Reported measurements

I2 (within the molecule, for I-I) | measured | bond length 2.7 Å